## ZnIn2Te4 (incongruent, peritectic)
Experimental results
melting point: 800 °C